formula, source, refractive index
"K0.018Na0.167Ca0.815Al1.815Si2.185O8 (at 589 nm, plagioclase, natural, unheated, least principal value)", measured, 1.5675
"Si3N4 (amorphous, film, at 633 nm, nominally stoichiometric)", measured, 2.02
Na2S2O3(H2O)5 (single listed value), measured, 1.5079
"PbZnSiO4 (Pna21, at 589 nm, larsenite, middle principal value)", measured, 1.95
"ZnS (P63mc, at 10600 nm, wurtzite, in the basal plane)", measured, 2.213
"PbSO4 (at 656 nm, anglesite, middle principal value, 293 K)", measured, 1.875
"LiAlSi2O6(H2O) (at 589 nm, bikitaite, natural mineral, least principal value)", measured, 1.509
"HfO2 (film, at 2000 nm)", measured, 1.97
"TiO2 (Pbca, at 600 nm, brookite, along a or b)", measured, 2.57
"Ca2MgSi2O7 (P-421m, at 589 nm, åkermanite, synthetic, in the basal plane)", measured, 1.632
"TiO2 (at 2500 nm, along c)", measured, 2.6298
"Al2O3 (R-3c, corundum, ruby, red light, along c)", measured, 1.759